Forbidden gap
- Li2In2GeS6: 3.45 eV
- scandium sesquisulfide (Sc2S3): 2.8 eV